The conduction band of Ag2SO3 lies 3.31 eV above its valence band.

Na6Pb3(PS4)4 (E_g = 2.7 eV) is a semiconductor.